Measured properties

Experiment gives Cu2S (γ, hexagonal high chalcocite, phase stable above 103 C) a unit cell of c = 6.69 Å.

Experiment gives KHg (HgK type) a unit cell of a = 6.59 Å, b = 6.76 Å, c = 7.06 Å.

Experiments find that AgInSe2 (I-42d, chalcopyrite) has a unit cell of a = 6.1 Å, c = 11.645 Å.

Experiments find that TbFeO3 (orthorhombic, Pbnm setting) has a unit cell of a = 5.326 Å, b = 5.602 Å, c = 7.635 Å.

Experiment gives Ag2NiFeF7 (orthorhombic weberite type, 298 K) a unit cell of a = 7.345 Å, b = 10.345 Å, c = 7.692 Å.

Experiments find that Mg2Sn (Fm-3m, fluorite type) has a unit cell of a = 6.763 Å.

Experiments find that GdFeB4 (YCrB4 type, 298 K) has a unit cell of a = 5.918 Å.

Experiments find that Sn3(OH)2OSO4 (orthorhombic) has a unit cell of b = 4.945 Å.

Experiments find that Eu2PdSi3 (powder) has a unit cell of c = 4.36 Å.

Experiment gives La2O3 (hexagonal) a unit cell of a = 3.938 Å, c = 6.136 Å.

Experiments find that FeOOH (α) has a unit cell of a = 4.64 Å, b = 10 Å, c = 3.03 Å.

Experiments find that K2Mg2(SO4)3 (P213, langbeinite) has a unit cell of a = 9.98 Å.

Experiments find that Na2(NH4)4P6O18(H2O)2 has a unit cell of a = 13.363 Å, b = 11.58 Å, c = 6.809 Å.

Experiments find that FeTe0.8S0.2 (polycrystal, tetragonal, exposed to air 100 days) has a unit cell of a = 3.811 Å, c = 6.242 Å.

Experiment gives MnNi0.85Fe0.15Ge (P63/mmc, polycrystal, Ni2In type, annealed ribbon, nominal composition, 298 K) a unit cell of a = 4.093 Å, c = 5.399 Å.

Experiment gives Pr4B3O10F a unit cell of a = 6.628 Å, b = 8.825 Å, c = 8.941 Å.

Experiments find that Ni3O2(OH)4 (hexagonal, Ni(OH)2 type, subcell, weak extra reflections neglected) has a unit cell of a = 3.04 Å, c = 4.82 Å.

Experiment gives RbCl (Fm-3m, powder, NaCl type, 299 K) a unit cell of a = 6.592 Å.

Experiment gives KTeF5 a unit cell of a = 4.72 Å, b = 9.18 Å, c = 11.24 Å.

Experiments find that Na8Eu2(Si2Te6)2 has a unit cell of a = 7.647 Å.

Experiments find that TeO2 (paratellurite, 298 K) has a unit cell of a = 4.81 Å, c = 7.613 Å.

Experiments find that LaY3S6 (monoclinic) has a unit cell of a = 11.09 Å, b = 11.34 Å, c = 4 Å.

Experiments find that Fe2P2S6 has a unit cell of a = 5.93 Å, b = 10.28 Å, c = 6.72 Å.

Experiment gives PbFeBO4 (sillimanite group) a unit cell of a = 8.334 Å, b = 7.009 Å, c = 5.941 Å.